Values from experiment

KLi2(OH)3 (monoclinic, unique axis c, gamma = 103.12 deg) | measured | unit cell a = 6.134 Å, b = 5.81 Å, c = 5.197 Å
PtS2 (P-3m1, CdI2 type (C6)) | measured | unit cell a = 3.55 Å, c = 5.03 Å
LiNi6Ge6 (P6/mmm) | measured | unit cell a = 8.734 Å, c = 7.797 Å
Mn3AlN1.1 (polycrystal, 298 K) | measured | unit cell a = 3.86 Å
WC (hexagonal) | measured | unit cell a = 2.92 Å, c = 2.85 Å
Rb15Hg16 (Rb15Hg16 type, tetragonal) | measured | unit cell a = 16.653 Å, c = 18.134 Å
NaBiS2 (Fm-3m, B1) | measured | unit cell a = 5.76 Å
La0.95Eu0.05(BO2)3 (powder, α, monoclinic) | measured | unit cell a = 7.942 Å, b = 8.153 Å, c = 6.48 Å
Yb5Ni4Ge10 (P4/mbm, Sc5Co4Si10 type) | measured | unit cell a = 12.672 Å, c = 4.16 Å
ErTiO3 (powder, orthorhombic, Pbnm, 298 K) | measured | unit cell a = 5.295 Å, b = 5.649 Å, c = 7.588 Å
Ag2Al (hexagonal, 298 K) | measured | unit cell a = 2.878 Å, c = 4.622 Å
Mn0.9151N0.0849 (δ (tetragonally distorted γ-Mn), quenched from 1000 C, face-centred tetragonal cell) | measured | unit cell a = 3.772 Å, c = 3.736 Å
Mn3Ga2Ge3O12 (Ia-3d, garnet) | measured | unit cell a = 12 Å
Ti0.8O (I4/m, α-Ti1-xO (tetragonal), 298 K) | measured | unit cell c = 4.171 Å
Fe2O3 (maghemite (γ), cubic defect spinel, 298 K) | measured | unit cell a = 8.339 Å
GdB2 (P6/mmm, AlB2 type) | measured | unit cell a = 3.31 Å